Experimental results

Experiments find that BiFeO3 has a ferroelectric Curie temperature of 1110 K. Experiment gives SrBi2Nb0.667Ta1.333O9 a ferroelectric Curie temperature of 585 K. Experiment gives SrTiO3 (fully 18O isotope-substituted, approximate; normal 16O crystal stays paraelectric) a ferroelectric Curie temperature of 25 K. Experiments find that BaTiO3 (perovskite, cubic to tetragonal transition, approximate) has a ferroelectric Curie temperature of 396 K. Experiment gives Pb(Mg0.24Nb0.48Ti0.28)O3 a ferroelectric Curie temperature of 401 K. Experiments find that Sr0.25Ba0.75Nb2O6 has a ferroelectric Curie temperature of 470 K. Experiments find that Zn0.95Li0.05O (film, from dielectric anomaly) has a ferroelectric Curie temperature of 290 K. Experiment gives Pb5Nb10O30 (ceramic, tungsten bronze) a ferroelectric Curie temperature of 843 K. Experiments find that BaTi0.95Ge0.05O3 (P4mm, ceramic, tetragonal perovskite) has a ferroelectric Curie temperature of 400 K. Experiment gives Bi6Ti3Fe2O18 a ferroelectric Curie temperature of 1080 K. Experiment gives GeTe (approximate, rocksalt to trigonal) a ferroelectric Curie temperature of 670 K. Experiment gives Sr2(Ta0.88Nb0.12)2O7 a ferroelectric Curie temperature of 675 K. Experiments find that PbTiO3 (perovskite, approximate) has a ferroelectric Curie temperature of 780 K. Experiments find that KNbO3 (perovskite) has a ferroelectric Curie temperature of 683 K. Experiments find that Pb0.60Ba0.40Nb2O6 (ceramic) has a ferroelectric Curie temperature of 533 K. Experiment gives Pb4Fe2MnWO12 (perovskite) a ferroelectric Curie temperature of 265 K. Experiments find that K3Li2Nb5O15 (K2O:Li2O:Nb2O5 = 32:24:44 mol%) has a ferroelectric Curie temperature of 786 K. Experiments find that Ba2.14Li0.72Nb5O15 (tungsten bronze) has a ferroelectric Curie temperature of 883 K. Experiment gives RbH2AsO4 a ferroelectric Curie temperature of 110 K. Experiment gives Na0.75Cd0.125NbO3 (ceramic) a ferroelectric Curie temperature of 473 K. Experiments find that Gd2(MoO4)3 (orthorhombic) has a ferroelectric Curie temperature of 432 K. Experiments find that K3Li2Nb5O15 has a ferroelectric Curie temperature of 703 K. Experiments find that Ba0.92La0.05333TiO3 (ceramic) has a ferroelectric Curie temperature of 230 K. Experiments find that Ni3B7O13I (boracite, simultaneous with magnetic ordering) has a ferroelectric Curie temperature of 62 K.